Measured properties

## BaPb0.73Bi0.27O3 (approximate peak value, broad transition)
Measured results
superconducting temperature: 13 K

## VC (Fm-3m, NaCl type, after C+ ion implantation)
Measured results
superconducting temperature: 3.2 K

## Sr0.17Bi2Se3 (zero resistance, zero field, annealed sample)
Measured results
superconducting temperature: 2.6 K

## Al (film, highest value, enhanced by optimised thin-film deposition)
Measured results
superconducting temperature: 5.7 K

## HoBa2Cu3O7 (film, fully oxygenated O7-δ, 500 nm epitaxial film on LaAlO3)
Measured results
superconducting temperature: 92 K

## YBa2Cu3O7.04 (ceramic, orthorhombic)
Measured results
superconducting temperature: 90 K

## HgBa2CaCu2O7 (tetragonal, maximum reported Tc)
Measured results
superconducting temperature: 128 K

## Mo6Se8 (Chevrel)
Measured results
superconducting temperature: 6.4 K

## Tl2Ba2CuO6 (annealed in argon at 450-500 C, nonsuperconducting as prepared)
Measured results
superconducting temperature: 30 K

## Bi2Sr2CaCu2O8.23
Measured results
superconducting temperature: 70 K

## Bi1.4Pb0.6Sr2CaCu2O8 (onset; oxygen content 8+y)
Measured results
superconducting temperature: 83 K

## V2Hf0.5Zr0.5H0.85 (Fd-3m, C15 cubic Laves, onset)
Measured results
superconducting temperature: 9.65 K

## ErBaSrCu3O7 (Pmmm, approximate maximum value, multiphase sample)
Measured results
superconducting temperature: 82 K

## PdTe1.04
Measured results
superconducting temperature: 2.11 K

## Ti (film, thin film)
Measured results
superconducting temperature: 1.3 K

## Bi2Sr2CaCu2O8 (ceramic, Bi-2212, after 100 kGy 3 MeV electron irradiation, minor impurity phases)
Measured results
superconducting temperature: 92 K

## Ga (amorphous)
Measured results
superconducting temperature: 8.6 K

## Tl2Ba2CuO6 (I4/mmm, approximate)
Measured results
superconducting temperature: 90 K

## Ba0.6K0.4BiO3 (perovskite, peak value, at optimum doping)
Measured results
superconducting temperature: 30 K

## Ba2LuCu3O7 (one rounded value for the whole rare-earth series)
Measured results
superconducting temperature: 90 K

## AlSr2Ca3Cu4O11 (Al-1234, high-pressure synthesis, oxygen content nominal)
Measured results
superconducting temperature: 110 K

## YBa2(Cu0.98Ni0.02)3O7 (transition midpoint)
Measured results
superconducting temperature: 82.5 K

## Mo0.10Ru0.90 (P63/mmc, A3)
Measured results
superconducting temperature: 1 K

## Ge2Y
Measured results
superconducting temperature: 3.8 K

## Y0.9Ge0.1C1.35 (A2C3 structure, cubic)
Measured results
superconducting temperature: 10.6 K

## TlBaLaCuO5 (P4/mmm, maximum value)
Measured results
superconducting temperature: 40 K

## YBa2(Cu0.98Zn0.02)3O7
Measured results
superconducting temperature: 69 K

## TmBa2Cu3O7
Measured results
superconducting temperature: 92.5 K

## Nb3Sn (approximate value)
Measured results
superconducting temperature: 18 K

## Ag0.19Cd0.19Sn0.20Pb0.18Bi0.21Te1.03 (Fm-3m, NaCl-type)
Measured results
superconducting temperature: 1 K

## Pb (Fm-3m, fcc)
Measured results
superconducting temperature: 7.17 K

## Pd2SnYb (D0_3 (BiF3 type))
Measured results
superconducting temperature: 1.79 K